Laboratory data

As measured, Cu2ZnSnSe4 (film, stannite, sphalerite subcell, spray-pyrolysed) is found to have a unit cell of a = 5.69 Å.
As measured, Th (β, cI2, above 1400 °C) is found to have a unit cell of a = 4.11 Å.
As measured, CaCu(OH)AsO4 (conichalcite, axis setting with c longest) is found to have a unit cell of a = 7.4 Å, b = 5.84 Å, c = 9.21 Å.
PbSeO4 was studied experimentally, and its unit cell equals a = 7.15 Å, b = 7.4 Å, c = 6.96 Å.